Experimental results

## NdFeO3 (orthorhombic distorted perovskite, weak ferromagnetism of canted antiferromagnet, along c)
Experimental results
saturation magnetisation: 0.00619 T

## (Sm0.75Zr0.25)(Fe0.7Co0.3)10N
Experimental results
saturation magnetisation: 1.7 T

## Ni (0 K)
Experimental results
saturation magnetisation: 0.655 T

## Fe (298 K)
Experimental results
saturation magnetisation: 2.15 T

## Y2Fe14B (tetragonal)
Experimental results
saturation magnetisation: 1.37 T

## FeBO3 (weak ferromagnetic moment, 300 K)
Experimental results
saturation magnetisation: 0.0115 T

## Fe0.9235Si0.0765 (4 wt% Si)
Experimental results
saturation magnetisation: 1.97 T

## Y1.57Eu0.78Tm0.65Ga1.05Fe3.95O12 (film, garnet, ion-implanted, 7.2 micron thick)
Experimental results
saturation magnetisation: 0.0201 T

## Ba3Co2Fe24O41 (Z-type hexaferrite, 298 K)
Experimental results
saturation magnetisation: 0.336 T

## Y3Fe4.8Al0.2O12 (polycrystal, garnet, 298 K)
Experimental results
saturation magnetisation: 0.142 T

## Fe4N (Pm-3m, γ′, antiperovskite, 298 K)
Experimental results
saturation magnetisation: 1.81 T

## Fe83.5Ga8.0Al8.5 (slow cooled from 1000 C)
Experimental results
saturation magnetisation: 1.65 T